Measured properties

composition & method & electron mobility [cm²/(V s)] \\
\hline
GaAs (highest experimental value, Hall, 300 K) & experiment & 8800 \\
Si (majority carrier, lightly doped, 300 K) & experiment & 1400 \\